Tl2Mn2O7
Band gap: 1.6 eV

Bi2O3 (α)
Band gap: 2.85 eV